Laboratory data

composition, source, density [g/cm³]
"SrFe10Al2O19 (powder, M-type hexaferrite)", lab-measured, 4.93
"Lu1.8Y0.2SiO5 (C2/c, Ce-doped)", lab-measured, 7.11
MgB4O5(OH)4(H2O)7 (hungchaoite), lab-measured, 1.71
"K3Sb (P63/mmc, Na3As type)", lab-measured, 2.35
AgAuTe4 (sylvanite), lab-measured, 8.161
"Ag3SbS3 (pyrargyrite, specific gravity of mineral)", lab-measured, 5.8
"NaMg2Fe5(SO4)7(OH)6(H2O)33 (R-3, slavikite, measured specific gravity)", lab-measured, 1.89
"BaSnS2 (orthorhombic, calculated from X-ray cell)", lab-measured, 4.612
"FeS2 (Pa-3, pyrite)", lab-measured, 4.992
"Hg3S2Cl2 (α (corderoite), body-centred cubic, directly measured)", lab-measured, 6.895
Mn2Mo3O8 (P63mc), lab-measured, 5.75
"BaSO4 (barite, typical value for natural mineral)", lab-measured, 4.48
CuGaS2 (I-42d), lab-measured, 4.369
In2O3 (298 K), lab-measured, 7.18
"BN (P63/mmc, hexagonal (h-BN))", lab-measured, 2.18
"SiC (green abrasive grain, 99.5% SiC)", lab-measured, 3.217
(H3AsO4)2(H2O) (P21/c), lab-measured, 2.56
Al (99.996% Al), lab-measured, 2.699
"Tb (P63/mmc, α, close-packed hexagonal, 297 K)", lab-measured, 8.23
"Mg2(PO4)F (P21/c, wagnerite, natural mineral, specific gravity)", lab-measured, 3.15
Mn3Al2(SiO4)3 (spessartite (garnet)), lab-measured, 4.18
"CaMnBe2Si5O13(OH)2(H2O)2 (Pca21, chiavennite, calculated from cell)", lab-measured, 2.65
Pt0.747Ir0.253, lab-measured, 21.66
"Zn0.72Fe0.28S (F-43m, sphalerite)", lab-measured, 3.94
ThSe2.5 (tetragonal), lab-measured, 8.21
"Na3AlF6 (cryolite, monoclinic, 298 K)", lab-measured, 2.963
"LiFePO4 (Pnma, triphylite)", lab-measured, 3.45
ReF4, lab-measured, 7.49
"As (amorphous, β (black))", lab-measured, 4.7
"Cu6Hg3As4S12 (aktashite, experimental density)", lab-measured, 5.5
"RbBr (cubic, 298 K)", lab-measured, 3.35
"Pd0.1Rh0.9Te2 (Pa-3, polycrystal, pyrite, X-ray density from lattice parameter)", lab-measured, 8.82